Reported measurements

compound, source, linear thermal expansion coefficient [10⁻⁶/K]
SiC (75 K), experimental, 0.09
"TlBr0.42I0.58 (KRS-5, nominal composition, 298 K)", experimental, 58
"B4C (rhombohedral, 298 to 2273 K)", experimental, 6.5
BeO (700 to 1478 K), experimental, 10
"HfScMo2VO12 (orthorhombic, Pbcn setting, along b)", experimental, -5.3
"Pu (ε, within the phase's stability range)", experimental, 36
"Zn (in the basal plane, 293 K)", experimental, 13
Y2O3 (273 to 2000 K), experimental, 8.9